Experimental results

PbMg0.25Nb0.5Ti0.25O3 (constant stress, poled along [111], along [111]) by measurement -> static permittivity 961
CdS (hexagonal) by measurement -> static permittivity 10
CuO (at 2 MHz, 298 K) by measurement -> static permittivity 18
CaBa4Nb2TiO12 (ceramic, at 2.9 GHz) by measurement -> static permittivity 83
CoTa2O6 (ceramic, microwave frequency) by measurement -> static permittivity 29
ZnO (P63mc, wurtzite, in the basal plane) by measurement -> static permittivity 8.5
RbBr (Fm-3m, rock salt) by measurement -> static permittivity 5
K2SO4 (orthorhombic, static (infinite wavelength), along a) by measurement -> static permittivity 6.1
BeO (ceramic, at 1 MHz, 99.5% BeO ceramic, 1073 K) by measurement -> static permittivity 7.9
Pb0.92La0.08(Zr0.70Ti0.30)0.98O3 (ceramic) by measurement -> static permittivity 5400
BeO (ceramic, at 1 MHz) by measurement -> static permittivity 6.8
SiO2 (α-quartz, constant stress, along c) by measurement -> static permittivity 5
Zn2SiO4 (ceramic, willemite, microwave frequency) by measurement -> static permittivity 6.6
CaF2 (at about 100 Hz) by measurement -> static permittivity 6.9
Pb(Mg0.2367Nb0.4733Ti0.29)O3 (free (constant stress), along poling direction) by measurement -> static permittivity 5500
Si3N4 (ceramic, at MHz frequency) by measurement -> static permittivity 7.5